Measured properties

- K2Li2Fe(CN)6(H2O)3 (at 589 nm, middle principal value, 298 K): refractive index (experimental) 1.6007
- HfSi2 (film, at 1549.8 nm, polycrystalline film): refractive index (experimental) 4.045
- Ca(UO2)2Si6O15(H2O)5 (P2/c, at 589 nm, haiweeite, Bad Gastein specimen, least principal value): refractive index (experimental) 1.56
- Li2B4O7 (at 1100 nm, in the basal plane, 293 K): refractive index (experimental) 1.5968
- MgSeO4(H2O)6 (at 589 nm, monoclinic, least principal value): refractive index (experimental) 1.4856
- Si (infrared window material): refractive index (experimental) 3.45
- CaSO4(H2O)2 (at 589 nm, gypsum, birefringent, single value): refractive index (experimental) 1.52
- MgSO4(H2O)4 (at 589 nm, middle principal value): refractive index (experimental) 1.491